Experiment gives YOBr a unit cell of a = 3.838 Å, c = 8.241 Å.
Experiments find that CeGaO3 (perovskite, pseudocubic cell) has a unit cell of a = 3.87 Å.